As2S3 (amorphous, bulk part of profile, beyond 30 um depth, for Ag, 403 to 467 K) | lab-measured | activation energy of diffusion 0.8 eV
LiCoO2 (hexagonal layered, tracer diffusion, single joint fit to LixCoO2 and LixNi1/3Mn1/3Co1/3O2, x = 0.65-1, for Li) | lab-measured | activation energy of diffusion 0.8 eV